Reported measurements

Researchers measured MgFe1.36Cr0.64O4 (spinel) and found that its Curie temperature is 160 °C.

Researchers measured CoPt and found that its Curie temperature is 550 °C.

When Fe7S8 (monoclinic pyrrhotite) is measured, the Curie temperature is 325 °C.

When SrFe12O19 (P63/mmc, magnetoplumbite) is measured, the Curie temperature is 453 °C.

Researchers measured BaFe12O19 (ceramic, hexagonal Ba ferrite, commercial anisotropic magnet, may contain small additions) and found that its Curie temperature is 450 °C.

When Ni0.795Fe0.180Mo0.025 (4-79 Permalloy, 4 wt% Mo, 79 wt% Ni, typical value) is measured, the Curie temperature is 460 °C.

Researchers measured Fe (purified, 0.05% impurity) and found that its Curie temperature is 770 °C.

Researchers measured Fe3C (approximate, kink in crystallised multiphase Fe-P-C sample) and found that its Curie temperature is 210 °C.

Researchers measured Fe0.532Ni0.468 (composition converted from nominal wt% Ni) and found that its Curie temperature is 480 °C.

When Ba2Mg2Fe12O22 (Y-type hexagonal ferrite) is measured, the Curie temperature is 280 °C.

Researchers measured Cu0.1Fe2.9O4 (spinel) and found that its Curie temperature is 570 °C.

When Ni is measured, the Curie temperature is 357.2 °C.

Researchers measured Fe3PtN (ordered fcc) and found that its Curie temperature is 369 °C.

When Fe0.51Co0.49 (50% Co, taken as weight percent) is measured, the Curie temperature is 980 °C.

When Fe72.5Ga27.5 (Pm-3m, L1_2, approximate) is measured, the Curie temperature is 570 °C.

Researchers measured Fe0.502Co0.476V0.022 (2V-49Co-Fe wt%) and found that its Curie temperature is 940 °C.

Researchers measured Fe78Si9B13 (amorphous) and found that its Curie temperature is 395 °C.

When NiFe2O4 (ceramic, commercial ferrite, contains controlled amounts of cobalt ferrite) is measured, the Curie temperature is 590 °C.

Researchers measured Fe3C (cementite, approximate) and found that its Curie temperature is 230 °C.

When Ni0.9122Si0.0878 (solid solution) is measured, the Curie temperature is 19 °C.

When Fe7S8 (pyrrhotite, rhombohedral) is measured, the Curie temperature is 325 °C.

Researchers measured Fe2.9Ge2 (P63/mmc, powder, B8_2 (Ni2In type)) and found that its Curie temperature is 144 °C.

Researchers measured Ni0.82Co0.18 and found that its Curie temperature is 570 °C.

When Ni0.8Cu0.2Fe2O4 (ceramic, commercial ferrite, nominal composition, may have minor additions) is measured, the Curie temperature is 500 °C.